Experimental results

[lab-measured] FeS2 (Pa-3, pyrite, for Fe, 300 K): quadrupole splitting = 0.6 mm/s
[lab-measured] CoFe2O4 (powder, A (tetrahedral) site, 200-500 nm particles, for Fe, 298 K): quadrupole splitting = 0.01 mm/s